Values from experiment

## LiF (Fm-3m, cubic NaCl)
Experimental results
unit cell: a = 4.026 Å

## Na2SnSe3 (orthorhombic)
Experimental results
unit cell: a = 13.976 Å

## YbCrO3 (orthorhombic)
Experimental results
unit cell: a = 5.195 Å, b = 5.51 Å, c = 7.49 Å

## SrCO3 (strontianite)
Experimental results
unit cell: a = 5.11 Å, b = 8.42 Å, c = 6.03 Å